Experimental results

MgSiO3 (perovskite, adiabatic, aggregate average) by measurement -> bulk modulus 253 GPa